Ni (at 616 nm, 49.75° angle of incidence, magneto-optic measurement, 298 K) | experimental | refractive index 1.76
Yb3Al5O12 (Ia-3d, at 589 nm, garnet) | experimental | refractive index 1.848
Cu (film, at 500 nm, 800 A thick film) | experimental | refractive index 0.82
(UO2)3(SO4)2(OH)2(H2O)8 (at 589 nm, zippeite, greatest principal value) | experimental | refractive index 1.765
Mg2(CO3)(OH)2(H2O)3 (C2/m, at 589 nm, artinite, least principal value) | experimental | refractive index 1.488
Ca5(BO3)2SiO4 (at 589 nm, least principal value) | experimental | refractive index 1.666
K2ZrSi2O7 (C2/m, at 589 nm, khibinskite, natural mineral, middle principal value) | experimental | refractive index 1.715
FeSO4(H2O) (C2/c, at 589 nm, szomolnokite, middle principal value) | experimental | refractive index 1.623
Fe7Si8O22F2 (at 589 nm, cummingtonite, monoclinic, middle principal value) | experimental | refractive index 1.676
C (Fd-3m, at 300 nm, diamond) | experimental | refractive index 2.54
P (at 486 nm, isometric (colorless or yellow)) | experimental | refractive index 2.158
CaTiO3 (at 590 nm, perovskite, orthorhombic, middle principal value) | experimental | refractive index 2.34
Ge (at 20000 nm) | experimental | refractive index 4
TiO2 (film, visible) | experimental | refractive index 2.5
Au (film, at 1100 nm, typical value for PVD metal) | experimental | refractive index 0.18
ZrO2 | experimental | refractive index 2.1
CaMgSi2O6 (at 589 nm, diopside, middle principal value) | experimental | refractive index 1.676
Co3(AsO4)2(H2O)8 (C2/m, at 589 nm, erythrite, middle principal value) | experimental | refractive index 1.661
HCa2Fe2Si5O15 (at 589 nm, middle principal value) | experimental | refractive index 1.726
Rb2Co(SO4)2(H2O)6 (at 718 nm, middle principal value) | experimental | refractive index 1.4873
TiO2 (film, at 1000 nm) | experimental | refractive index 2.2
ZnO (at 2000 nm, in the basal plane) | experimental | refractive index 1.9197
NH4Al(SO4)2(H2O)12 (at 656.3 nm, cubic (ammonia alum)) | experimental | refractive index 1.4569
ZrSiO4 (I41/amd, at 589 nm, zircon, high (non-metamict) zircon, in the basal plane) | experimental | refractive index 1.96